Values from experiment

| compound | core-level binding energy [eV], measured |
|---|---|
| TiO2 (P42/mnm, powder, rutile, 2p3/2, for Ti) | 458.6 |
| CuO (1s, for O) | 529.7 |
| BaTiO3 (powder, perovskite, 1s, lattice oxygen component, calcined in air at 700 C, for O, 298 K) | 529 |
| Al (2s, relative to Fermi level, for Al) | 118.1 |